Values from experiment

In the laboratory, Yb (4p3/2, for Yb) shows a core-level binding energy of 343 eV.